Measured properties

Task: give the experimental result for Al6Si2O13 (ceramic, mullite, dense ceramic).
Answer: thermal conductivity 4.8 W/(m K)

Task: give the experimental result for Cs8Cd4Sn42 (clathrate-I, 298 K).
Answer: thermal conductivity 1 W/(m K)